Measured properties

As measured, Ba(N3)2 (P21/m, N2-N3 in asymmetric azide II ion, for N-N) is found to have a bond length of 1.158 Å.
Fe2(SO4)3 (P21/c, powder, monoclinic, average for Fe(1) site, for Fe-O, 4.2 K) was studied experimentally, and its bond length equals 1.992 Å.
As measured, LiFe(WO4)2 (C2/c, shortest of six distances, for W-O) is found to have a bond length of 1.79 Å.
As measured, Pb8K2(PO4)6 (apatite, Pb(2)-O(2), shortest listed Pb(2)-O bond, for Pb-O) is found to have a bond length of 2.238 Å.
As measured, Ba1.14Mo8O16 (triclinic, Mo(2)-Mo(2'), regular clusters, for Mo-Mo) is found to have a bond length of 2.578 Å.
As measured, CuTe2Cl (P21/c, CuTe2Cl type, shorter of two bonds in Te chain, for Te-Te) is found to have a bond length of 2.737 Å.
As measured, Er (to 6 neighbours in adjacent layers, for Er-Er, 298 K) is found to have a bond length of 3.467 Å.
MgCO3 (R-3c, magnesite, natural crystal, for Mg-O) was studied experimentally, and its bond length equals 2.1018 Å.